Values from experiment

In the laboratory, Fe4(Fe(CN)6)3 (insoluble Prussian blue, high-spin Fe3+ site, relative to sodium nitroprusside, for Fe, 1.6 K) shows an isomer shift of 0.84 mm/s.

In the laboratory, Rb2SnI6 (relative to SnO2, for Sn) shows an isomer shift of 1.35 mm/s.

According to lab measurements, (NH4)2FeF5(H2O) (powder, relative to iron metal at RT, for Fe, 77 K) has an isomer shift of 0.526 mm/s.

According to lab measurements, FeN0.27 (film, ε, relative to iron film; Fe site with 2 N neighbours; average composition, for Fe, 298 K) has an isomer shift of 0.25 mm/s.

In the laboratory, Li7Sn3 (relative to BaSnO3, two other 2e sites, for Sn, 298 K) shows an isomer shift of 1.94 mm/s.

According to lab measurements, Zn0.15Fe2.85O4 (powder, spinel, relative to alpha-Fe at room temperature, tetrahedral A site, for Fe, 298 K) has an isomer shift of 0.3 mm/s.

According to lab measurements, Fe6(OH)12CO3 (green rust GR1, Fe(II) doublet D2, vs alpha-Fe at ambient, for Fe, 78 K) has an isomer shift of 1.28 mm/s.

According to lab measurements, Sm (relative to 149Eu in EuF3 source, for Sm) has an isomer shift of 0.25 mm/s.

According to lab measurements, Fe2TiO5 (powder, pseudobrookite, orthorhombic, against iron metal, 4c site, prepared at 800 °C for 20 h, for Fe, 298 K) has an isomer shift of 0.38 mm/s.

According to lab measurements, Mg0.75Mn0.5Fe1.75O4 (against Co57 in Pt source; second of two spectra, for Fe, 293 K) has an isomer shift of -0.01 mm/s.

In the laboratory, Fe2O3 (R-3c, hematite, against metallic Fe; extremely thin surface layer on ferrihydrite, for Fe, 298 K) shows an isomer shift of 0.36 mm/s.

According to lab measurements, K4Fe(CN)6(H2O)3 (relative to alpha-Fe, for Fe, 298 K) has an isomer shift of -0.05 mm/s.

According to lab measurements, KIO4 (127I, relative to I-, for I) has an isomer shift of 0.68 mm/s.

In the laboratory, Nd1.1Fe4B4 (relative to alpha-Fe, minority phase in multiphase sample, for Fe, 298 K) shows an isomer shift of 0.02 mm/s.

In the laboratory, Fe0.757Al0.243 (disordered bcc, mean, relative to alpha-Fe, disordered alloy, for Fe) shows an isomer shift of 0.094 mm/s.

In the laboratory, TeO2 (125Te, against ZnTe, for Te) shows an isomer shift of 0.78 mm/s.

According to lab measurements, TeI (polycrystal, α, terminal iodine site, relative to ZnTe, for I, 4.2 K) has an isomer shift of 0.84 mm/s.

In the laboratory, Zn0.95Fe0.05O (P63mc, powder, zincite, relative to alpha-Fe; as-milled, nominal composition, for Fe, 298 K) shows an isomer shift of 0.22 mm/s.

According to lab measurements, Ru(NH3)5(SO2)Cl2 (relative to Ru metal, for Ru, 4.2 K) has an isomer shift of -0.61 mm/s.

According to lab measurements, Cr (relative to alpha-Fe; dilute 57Fe source atoms in this host, sign converted to absorber convention, for Fe, 298 K) has an isomer shift of -0.152 mm/s.

In the laboratory, FeSO4(H2O)7 (relative to Fe metal, for Fe) shows an isomer shift of 1.31 mm/s.

According to lab measurements, EuBr3 (powder, vs EuF3, for Eu, 298 K) has an isomer shift of 0.166 mm/s.

According to lab measurements, GeSe2 (amorphous, site A (I bonded to Ge), dilute 129I probe from Te parent, relative to Na129I, for I) has an isomer shift of 0.76 mm/s.

In the laboratory, FeCl3(H2O)6 (against metallic iron, for Fe, 78 K) shows an isomer shift of 0.6 mm/s.